[experimental] Co (hexagonal, adiabatic, from single-crystal elastic constants, Voigt average, 298 K): bulk modulus = 190.3 GPa
[experimental] CeO2 (Fm-3m, fluorite, pressure derivative 4): bulk modulus = 230 GPa
[experimental] Ti (commercial purity): bulk modulus = 110 GPa
[experimental] Al (polycrystal, fcc, Hill average of single-crystal constants): bulk modulus = 76.1 GPa
[experimental] Ni (fcc): bulk modulus = 180 GPa
[experimental] KBr (isothermal, 75 K): bulk modulus = 17.2 GPa
[experimental] Ge (isotropic aggregate from single-crystal data): bulk modulus = 76 GPa
[experimental] NaI (powder, isothermal): bulk modulus = 14.7 GPa
[experimental] ZnS: bulk modulus = 76.9 GPa
[experimental] Mg2SiO4 (polycrystal, forsterite, adiabatic): bulk modulus = 128.6 GPa
[experimental] Mg1.5Fe0.5SiO4 (Imma, wadsleyite, isothermal, 298 K): bulk modulus = 173 GPa
[experimental] RbI (isothermal, 298 K): bulk modulus = 10.49 GPa